compound & method & refractive index \\
\hline
Ca3SiO5 (at 589 nm, alite) & experiment & 1.7 \\
Ca3B4O9(H2O)9 (at 589 nm, olshanskyite, biaxial crystal) & experiment & 1.6 \\
CaAl2Si6O16(H2O)5 (P21, at 589 nm, goosecreekite, least principal value) & experiment & 1.5 \\
GaAs (at 1020 nm) & experiment & 3.5 \\
CaCO3 (R-3c, at 404.6 nm, calcite, relative to air, in the basal plane, 288 K) & experiment & 1.7 \\
KH2PO4 (along c) & experiment & 1.5 \\
BaTiO3 (at 589 nm, biaxial crystal, least principal value, 293 K) & experiment & 2.4 \\
MgAl2O4 (Fd-3m, at 4000 nm, spinel) & experiment & 1.6 \\
Al (at 632.8 nm, bulk) & experiment & 1.6 \\
ZnO (typical value) & experiment & 2 \\
SiO2 (at 589 nm, quartz, along extraordinary) & experiment & 1.6 \\
AlP (F-43m, sphalerite, far infrared, below TO phonon (static), 298 K) & experiment & 3.1 \\
CaF2 (at 9000 nm) & experiment & 1.3 \\
AlTl(SO4)2(H2O)12 (at 589 nm) & experiment & 1.5 \\
BeH2 (at 589 nm) & experiment & 1.6 \\
K3Li2Nb5O15 (at 1064.2 nm, point group 4mm, along c) & experiment & 2.1 \\